| composition | diffusion prefactor D0 [cm²/s], measured |
|---|---|
| UO2 (tritium, neutron-irradiated, for H, 773 to 1273 K) | 0.12 |
| NiO (oxygen pressure 0.01 atm, for Fe, 1334 to 1514 K) | 1.6e-08 |
| Nb0.8475Zr0.1525 (for Nb) | 29 |
| Ni0.95Sn0.05 (polycrystal, chemical interdiffusion, for Sn, 1223 to 1473 K) | 2.5 |
| Ag0.665Au0.134Pd0.204 (partial chemical diffusion coefficient, direct term, Pd as dependent component, for Ag, 898 to 1313 K) | 0.612 |
| Co0.8Ni0.2 (polycrystal, paramagnetic region, for Co, 1363 to 1519 K) | 2.42 |
| Fe (fcc, for C) | 0.23 |
| Cu (polycrystal, extrapolated to zero solute, for Ti, 973 to 1283 K) | 0.693 |
| GaSb (for Sn) | 2.4e-05 |
| Cr (for Fe, 1253 to 1693 K) | 0.47 |
| KI (Fm-3m, NaCl structure, for K, 703 to 963 K) | 1e-05 |
| Fe (γ (fcc), for C) | 0.23 |
| Cu0.69Zn0.31 (for Zn, 873 to 1173 K) | 0.73 |
| GaAs (for Be) | 7.3e-06 |
| W (Im-3m, bcc, first term of two-exponential fit, for W, 1703 to 3413 K) | 0.04 |
| Ni (dilute Co, for Co) | 1.46 |
| Fe0.815Cr0.185 (for Cr, 1173 to 1673 K) | 0.46 |
| NaCl (above 550 C, for Na) | 3.13 |
| Pb (for Pb, 447 to 595.6 K) | 0.69 |
| Zr (for Mo, 1173 to 1473 K) | 0.0363 |
| Nb (for N, 1073 to 1873 K) | 0.061 |
| Cu (fcc, slight Arrhenius curvature, for Cu) | 0.62 |
| Tl (Im-3m, polycrystal, bcc, for Ag, 513 to 573 K) | 0.042 |
| Ni0.9Au0.1 (for Ni, 1272 to 1330 K) | 0.04 |